Values from experiment

## BaSiO3 (at 656.3 nm, orthorhombic, least principal value)
Measured results
refractive index: 1.669

## CN0.4 (amorphous, film, approximate, for photon energies up to 3 eV; ion-beam deposited at 200 eV, 298 K)
Measured results
refractive index: 2.2

## KGd(WO4)2 (at 1060 nm, from Sellmeier fit, middle principal value)
Measured results
refractive index: 2.01

## Na8K2(SO4)5 (at 589 nm, aphthitalite, along c)
Measured results
refractive index: 1.49

## SrSO4 (at 431 nm, celestine, middle principal value, 291 K)
Measured results
refractive index: 1.6341

## AlPO4(H2O)2 (P21/c, at 589 nm, metavariscite, least principal value)
Measured results
refractive index: 1.551

## PbCu3(VO4)2Cl2 (Ibam, at 589 nm, leningradite, greatest principal value)
Measured results
refractive index: 2.35

## PbZnSiO4 (Pna21, at 589 nm, larsenite, greatest principal value)
Measured results
refractive index: 1.96

## CaAl2Si2O8 (anorthite, average index)
Measured results
refractive index: 1.585

## Na4Fe2(SO4)4(OH)2(H2O)3 (at 589 nm, metasideronatrite, middle principal value)
Measured results
refractive index: 1.575

## MnSO4(H2O)4 (at 589 nm, least principal value)
Measured results
refractive index: 1.509

## Pb2(UO2)3(AsO4)2(OH)4(H2O)3 (at 589 nm, hugelite, greatest principal value)
Measured results
refractive index: 1.915